The valence and conduction bands of Mg₃Pb₃TeP₂O₁₄ are separated by 4.96 eV.

It takes about 0.62 eV to lift an electron across the bandgap of Ge₃₀P₁₆Te₈.